Laboratory data

By experiment, one obtains for NH4Nd(SeO4)2 (at 589 nm, middle principal value) a refractive index of 1.696.

By experiment, one obtains for Be3Al2Si6O18 (at 589 nm, beryl, natural emerald, Cr-bearing, Tanzania, in the basal plane) a refractive index of 1.585.

Measurements on Al (film, at 400 nm, evaporated opaque film) yield a refractive index of 0.4.

By experiment, one obtains for CaCO3 (R-3c, at 589 nm, calcite, along c) a refractive index of 1.487.

By experiment, one obtains for Na3AsO4(H2O)12 (at 535 nm, in the basal plane) a refractive index of 1.4624.

Measurements on Al2O3 (at 486.1 nm, sapphire, along c) yield a refractive index of 1.7677.

Measurements on KBr (at 589 nm, rock salt) yield a refractive index of 1.5593.

Measurements on Al (film, at 400 nm, evaporated) yield a refractive index of 0.4.

Measurements on Ca3Al2(SiO4)3 (Ia-3d, at 589 nm, grossularite garnet, natural gem, massive green) yield a refractive index of 1.72.

By experiment, one obtains for Au (at 1000 nm) a refractive index of 0.26.

By experiment, one obtains for NH4H2PO4 (at 1064 nm, along c) a refractive index of 1.468.

Measurements on BaTiO3 (at 589 nm, above Curie point, constant up to 160 C, 433 K) yield a refractive index of 2.398.

By experiment, one obtains for InP (at 488 nm, 298 K) a refractive index of 3.9.

By experiment, one obtains for MgF2 (at 7000 nm, in the basal plane) a refractive index of 1.3044.

Measurements on SmSiO3 (at 589 nm, least principal value) yield a refractive index of 1.74.

Measurements on (NH4)3RhCl6(H2O) (at 589 nm, middle principal value) yield a refractive index of 1.75.

By experiment, one obtains for Si3N4 (α) a refractive index of 2.1.

By experiment, one obtains for Nb2O5 (film, at 550 nm, wavelength approximate) a refractive index of 2.2.

Measurements on Na (at 2250 nm, bulk, measured behind NaCl) yield a refractive index of 0.41.

Measurements on SnO2 (P42/mnm, at 496 nm, cassiterite, in the basal plane) yield a refractive index of 2.0239.

By experiment, one obtains for Mg3Al2(SiO4)3 (Ia-3d, at 589 nm, pyrope, approximate) a refractive index of 1.714.

Measurements on KI (at 10600 nm) yield a refractive index of 1.62.

Measurements on Tl2Mn(SO4)2(H2O)6 (P21/c, at 670.8 nm, schönite type, middle principal value, 298 K) yield a refractive index of 1.5954.

Measurements on CdTe (Irtran-6, mean over 1-23 um) yield a refractive index of 2.7.